Experimental results

Experiment gives Cu (fcc) a density of 8890 kg/m³.

Experiment gives Sb (373.15 K) a density of 6690 kg/m³.

Experiments find that KIO3 (305 K) has a density of 3930 kg/m³.

Experiments find that La2O2S has a density of 5730 kg/m³.

Experiment gives Cu0.706Zn0.294 (293 K) a density of 8522 kg/m³.

Experiments find that UO2 (300 K) has a density of 10950 kg/m³.

Experiment gives MgO (Fm-3m, periclase) a density of 3583 kg/m³.

Experiments find that Mg(OH)2 (P-3m1, brucite, 288 K) has a density of 2360 kg/m³.